Experimental results

KCl | experimental | cohesive energy 154.6 kcal/mol
Ca | experimental | cohesive energy 43 kcal/mol
Eu (enthalpy of sublimation at 298 K, 298 K) | experimental | cohesive energy 41.9 kcal/mol
La (hexagonal, atomization enthalpy at 298 K, 298 K) | experimental | cohesive energy 102 kcal/mol